compound & method & unit cell \\
\hline
NiO (film, Al-doped, 6.7 at.% Al, sputtered, annealed 400 C) & experiment & a = 4.2 Å \\
Hg1.24TiS2 (monoclinic, incommensurate (3+1)-dimensional layered, TiS2 sublattice) & experiment & b = 3.408 Å \\
Ca(UO2)4(AsO4)2(OH)4(H2O)6 (arsenuranylite) & experiment & a = 15.4 Å, b = 17.4 Å, c = 13.77 Å \\
K6Al4Si6O20B(OH)4Cl (kalborsite) & experiment & a = 9.851 Å, c = 13.06 Å \\
GdRhO3 (orthorhombic) & experiment & a = 5.277 Å, b = 5.76 Å, c = 7.658 Å \\
Na3AmO4 (powder, cubic NaCl type, cubic indexing uncertain, NaCl-type cell) & experiment & a = 4.75 Å \\
Ba5Co5ClO13 (P63/mmc, 10H) & experiment & a = 5.698 Å, c = 24.469 Å \\
LiInGe (F-43m, MgAgAs type) & experiment & a = 6.304 Å \\
LiAlSi4O10 (petalite, Pc setting) & experiment & a = 7.62 Å, b = 5.14 Å, c = 11.76 Å \\
Se (gray hexagonal) & experiment & a = 4.366 Å, c = 4.954 Å \\
AgYb (Pm-3m, CsCl type, 298 K) & experiment & a = 3.679 Å \\
Li3Sb (β, cubic) & experiment & a = 6.559 Å \\